Laboratory data

## Zn (atomization enthalpy at 298 K, 298 K)
Experimental results
cohesive energy: 130 kJ/mol

## V (atomisation enthalpy at 298 K, from standard state, 298 K)
Experimental results
cohesive energy: 514 kJ/mol